Au (Fm-3m, fcc) was studied experimentally, and its bulk modulus equals 173 GPa.
As measured, PbMoO4 (adiabatic, Hill average from single-crystal elastic constants, 298 K) is found to have a bulk modulus of 72.29 GPa.
MgO (Fm-3m, periclase, isothermal, assessed, 298 K) was studied experimentally, and its bulk modulus equals 160.86 GPa.
Cs (300 K) was studied experimentally, and its bulk modulus equals 1.7 GPa.
SrSO4 (celestite, isotropic polycrystal average) was studied experimentally, and its bulk modulus equals 81.9 GPa.
As measured, Zn0.53Mg0.47Se (P63mc, wurtzite) is found to have a bulk modulus of 48 GPa.
As measured, Se (measurement temperature between 1 and 300 K) is found to have a bulk modulus of 9.1 GPa.
As measured, Ba8Si46 (Pm-3n, Type I clathrate, finite strain F-f fit, ethanol-methanol pressure medium) is found to have a bulk modulus of 67 GPa.
As measured, InP is found to have a bulk modulus of 72.5 GPa.
As measured, In(OH)3 is found to have a bulk modulus of 99 GPa.
As measured, NiCoFeCr (fcc, third-order Birch-Murnaghan fit) is found to have a bulk modulus of 206 GPa.
CaCO3 (calcite) was studied experimentally, and its bulk modulus equals 76.8 GPa.
As measured, Re (P63/mmc, hcp, 298 K) is found to have a bulk modulus of 350 GPa.
CeO2 (Fm-3m, fluorite) was studied experimentally, and its bulk modulus equals 230 GPa.
TeO2 (orthorhombic) was studied experimentally, and its bulk modulus equals 51.3 GPa.
As measured, V3Ge (Pm-3n, A15, adiabatic, 4 K) is found to have a bulk modulus of 176.7 GPa.
CsF was studied experimentally, and its bulk modulus equals 25 GPa.
As measured, KAl3Si3O10(OH)2 (muscovite, adiabatic, 298 K) is found to have a bulk modulus of 58.2 GPa.
FeO (Fm-3m, NaCl type, nonstoichiometric FexO, independent of x; isothermal, with pressure derivative 4, 298 K) was studied experimentally, and its bulk modulus equals 146 GPa.
As measured, CaCO3 (R-3c, calcite) is found to have a bulk modulus of 73.2 GPa.
MgF2 (P42/mnm) was studied experimentally, and its bulk modulus equals 99.1 GPa.
As measured, Fe3Al2Si3O12 (almandine) is found to have a bulk modulus of 177.9 GPa.
Nb (Im-3m, bcc) was studied experimentally, and its bulk modulus equals 171 GPa.
As measured, KCl (Fm-3m, NaCl type, mean cation polyhedral modulus, equals crystal's by symmetry) is found to have a bulk modulus of 18 GPa.